composition	formation enthalpy (measured) [kJ/mol]
UGa3 (Pm-3m, Cu3Au type, 298 K)	-102
Sm2(SeO3)3 (298.15 K)	-2827